Measured properties

Researchers measured BiYInNbO7 (Fd-3m, powder, cubic pyrochlore, 298 K) and found that its unit cell is a = 10.57 Å.

When KAl3Si3O10(OH)2 (muscovite (monoclinic)) is measured, the unit cell is a = 5.18 Å, b = 9.02 Å, c = 20.04 Å.

When KMgF3 (Pm-3m, perovskite) is measured, the unit cell is a = 4 Å.

When Ti2S3 (24-layer polytype) is measured, the unit cell is a = 3.42 Å.

Researchers measured Li1.130Mn0.464Ni0.203Co0.203O2 (R-3m, powder, layered alpha-NaFeO2 type, average hexagonal cell, Li2MnO3-type ordering present) and found that its unit cell is a = 2.85 Å, c = 14.22 Å.

When SnSO4 (orthorhombic) is measured, the unit cell is a = 8.8 Å.

Researchers measured Na11Sn2PS12 (tetragonal, 373 K) and found that its unit cell is a = 13.68 Å, c = 27.33 Å.

When CdS (P63mc, wurtzite) is measured, the unit cell is a = 4.13 Å, c = 6.69 Å.

When Hg3Pb16Sb18S46 (marrucciite, monoclinic) is measured, the unit cell is a = 48.08 Å.

Researchers measured RbGdS2 (R-3m, α-NaFeO2 type) and found that its unit cell is a = 4.1 Å, c = 22.88 Å.

When Sn3Co2Se3 (trigonal) is measured, the unit cell is a = 12.33 Å, c = 15.13 Å.

When Fe(NH3)6Br2 (Fm-3m, K2PtCl6 type) is measured, the unit cell is a = 10.47 Å.

Researchers measured Li4ZnTeO6 (monoclinic) and found that its unit cell is a = 5.21 Å, b = 8.93 Å, c = 5.18 Å.

When CdIn2O4 (Fd-3m, spinel) is measured, the unit cell is a = 9.17 Å.

When YbBaCo4O7 (P63mc, hexagonal, swedenborgite type, 298 K) is measured, the unit cell is a = 6.27 Å, c = 10.23 Å.

Researchers measured Cu0.1Zn0.9Fe2O4 (a, b, c reported as unequal) and found that its unit cell is a = 8.45 Å, b = 8.45 Å, c = 8.46 Å.